As measured, Co0.9959W0.0026Fe0.0015 (for W, 1423 to 1623 K) is found to have a diffusion prefactor D0 of 2.88 cm²/s.
Co0.9478Mn0.0522 (polycrystal, 1141 K to Curie temperature, for Mn) was studied experimentally, and its diffusion prefactor D0 equals 1.38 cm²/s.
As measured, Cu (for Pb, 1007 to 1225 K) is found to have a diffusion prefactor D0 of 0.86 cm²/s.
Pt (for Pt) was studied experimentally, and its diffusion prefactor D0 equals 0.048 cm²/s.
AlFe (polycrystal, for Al, 823 to 903 K) was studied experimentally, and its diffusion prefactor D0 equals 8.5e-05 cm²/s.
As measured, Ge (for Ni, 973 to 1148 K) is found to have a diffusion prefactor D0 of 0.8 cm²/s.
Co (polycrystal, Curie temperature to 1519 K, for Mn) was studied experimentally, and its diffusion prefactor D0 equals 0.011 cm²/s.
Ti (P63/mmc, hcp, for C) was studied experimentally, and its diffusion prefactor D0 equals 2.24 cm²/s.
Fe (α, for S, 1023 to 1173 K) was studied experimentally, and its diffusion prefactor D0 equals 2.7 cm²/s.
As measured, Si (interstitial mechanism term, dominant above 900 C, for Si) is found to have a diffusion prefactor D0 of 2175.4 cm²/s.
As measured, Au0.95Pt0.05 (intrinsic diffusion in a concentration gradient, for Au) is found to have a diffusion prefactor D0 of 0.32 cm²/s.
As measured, Zn (for Zn, in the basal plane) is found to have a diffusion prefactor D0 of 0.18 cm²/s.
Fe (α, for O, 1023 to 1123 K) was studied experimentally, and its diffusion prefactor D0 equals 0.0038 cm²/s.
As measured, Mo (for S, 2493 to 2743 K) is found to have a diffusion prefactor D0 of 320 cm²/s.
As measured, Ag0.06Au0.94 (198Au tracer, for Au, 991 to 1283 K) is found to have a diffusion prefactor D0 of 0.09 cm²/s.
GaAs (slow diffusion component, for Ag) was studied experimentally, and its diffusion prefactor D0 equals 0.0025 cm²/s.
Ge (for Fe) was studied experimentally, and its diffusion prefactor D0 equals 0.13 cm²/s.
Na (bcc, for Na) was studied experimentally, and its diffusion prefactor D0 equals 0.24 cm²/s.
As measured, GaAs (anomalous diffusion, for Au, 1013 to 1298 K) is found to have a diffusion prefactor D0 of 0.001 cm²/s.
As measured, Si (intrinsic doping conditions, for As) is found to have a diffusion prefactor D0 of 9.17 cm²/s.
Nb0.8Ti0.2 (chemical interdiffusion, smoothed against composition, for Nb, 1273 to 1863 K) was studied experimentally, and its diffusion prefactor D0 equals 0.0025 cm²/s.
Co0.799Ni0.201 (chemical interdiffusion, for Ni, 1153 to 1573 K) was studied experimentally, and its diffusion prefactor D0 equals 1.61 cm²/s.
As measured, InSb (interstitial diffusion, for Cu) is found to have a diffusion prefactor D0 of 3e-05 cm²/s.
Si (for S, 1248 to 1473 K) was studied experimentally, and its diffusion prefactor D0 equals 0.00595 cm²/s.
As measured, Si (amorphous, film, hydrogenated a-Si:H, for D) is found to have a diffusion prefactor D0 of 0.0117 cm²/s.
As measured, Ti (β, high-temperature term of two-exponential fit, for Ti, 1173 to 1813 K) is found to have a diffusion prefactor D0 of 1.09 cm²/s.
Ti (beta, second of two exponential terms, for Co, 1183 to 1923 K) was studied experimentally, and its diffusion prefactor D0 equals 2 cm²/s.
CaF2 (for Ar, 1073 to 1573 K) was studied experimentally, and its diffusion prefactor D0 equals 25000 cm²/s.
Al2O3 (polycrystal, for Pm, 1623 to 1813 K) was studied experimentally, and its diffusion prefactor D0 equals 1e+08 cm²/s.
Ti (Im-3m, β, for V, 1173 to 1523 K) was studied experimentally, and its diffusion prefactor D0 equals 0.00031 cm²/s.
Pb (chemical diffusion, 0.53 at% Tl, for Tl, 533 to 588 K) was studied experimentally, and its diffusion prefactor D0 equals 1.03 cm²/s.
Ge (for P) was studied experimentally, and its diffusion prefactor D0 equals 2.5 cm²/s.